Researchers measured SrCO3 (strontianite (aragonite type)) and found that its unit cell is a = 5.104 Å.
When YAu2Si2 (I4/mmm, powder, ThCr2Si2 type) is measured, the unit cell is a = 4.23 Å, c = 10.18 Å.